By experiment, one obtains for C8Rb (from graphite and excess metal) a formation enthalpy of -48.5 kJ/mol. Measurements on Co3O4 (298.15 K) yield a formation enthalpy of -910 kJ/mol. Measurements on KAlSi3O8 (microcline, 298.15 K) yield a formation enthalpy of -3974.6 kJ/mol. Measurements on In2Te3 (α) yield a formation enthalpy of -172 kJ/mol. Measurements on PbSeO4 (298.15 K) yield a formation enthalpy of -609.6 kJ/mol. By experiment, one obtains for BN (hexagonal (α, graphite-like)) a formation enthalpy of -252.3 kJ/mol. By experiment, one obtains for ReO3 (298 K) a formation enthalpy of -620 kJ/mol. Measurements on CuBiTe2 (298 K) yield a formation enthalpy of -61.3 kJ/mol. By experiment, one obtains for PrH2.8 a formation enthalpy of -231.5 kJ/mol. By experiment, one obtains for BaCl2 (298 K) a formation enthalpy of -855 kJ/mol. By experiment, one obtains for CoSi a formation enthalpy of -100.3 kJ/mol. Measurements on Ca3Al2(OH)12 (hydrogarnet, 298 K) yield a formation enthalpy of -5540 kJ/mol. Measurements on Ag2SeO4 yield a formation enthalpy of -420.69 kJ/mol. By experiment, one obtains for HoBr3 (298 K) a formation enthalpy of -840.9 kJ/mol. By experiment, one obtains for MgO (from combustion enthalpy of the element) a formation enthalpy of -603 kJ/mol. Measurements on FeCl2(H2O)4 (298 K) yield a formation enthalpy of -1549.3 kJ/mol. By experiment, one obtains for SiO2 (amorphous, amorphous silica, 298 K) a formation enthalpy of -897.8 kJ/mol. Measurements on Ta3Al (298 K) yield a formation enthalpy of -37.2 kJ/mol. Measurements on CaSO4(H2O)0.5 (α, 298 K) yield a formation enthalpy of -1559.9 kJ/mol. Measurements on MoS2 (molybdenite, 298.15 K) yield a formation enthalpy of -271.8 kJ/mol. Measurements on Pt3O4 (cubic) yield a formation enthalpy of -163 kJ/mol. By experiment, one obtains for SiC a formation enthalpy of -72 kJ/mol. Measurements on ErCl3(H2O)6 (298.15 K) yield a formation enthalpy of -2874.4 kJ/mol. Measurements on MnSi (P213, B20, 298.15 K) yield a formation enthalpy of -77.8 kJ/mol.